Laboratory data

formula & method & standard entropy [cal/(mol K)] \\
\hline
UOCl2 (298 K) & experiment & 33 \\
Ag2S (298 K) & experiment & 34 \\
CuCN (298 K) & experiment & 20 \\
Pb4SiO6 (crystalline, 298 K) & experiment & 78 \\
V2O5 (298 K) & experiment & 31 \\
GeO (brown form, 298.15 K) & experiment & 12 \\
NaOH(H2O) (298.15 K) & experiment & 24 \\
C (Fd-3m, diamond, 298 K) & experiment & 0.59 \\
Cu2O (Pn-3m, cuprite, 298.15 K) & experiment & 22 \\
Fe(OH)3 (amorphous, 298 K) & experiment & 26 \\
SiC (cubic, 298 K) & experiment & 4 \\
BeS (298 K) & experiment & 8.4 \\